Experimental results

As measured, Ba2NaNb5O15 (at 1064 nm, orthorhombic, least principal value, 303 K) is found to have a refractive index of 2.175.

Na3AsO4(H2O)12 (at 589 nm, hexagonal) was studied experimentally, and its refractive index equals 1.4589.